Zr2Ir
Forbidden gap: 0 eV

IrAsSb
Forbidden gap: 0.4 eV

Ge10Ir4Y5
Forbidden gap: 0 eV

IrLaSi2
Forbidden gap: 0 eV

Sr2IrO4
Forbidden gap: 0.62 eV

Li2IrSi3
Forbidden gap: 0 eV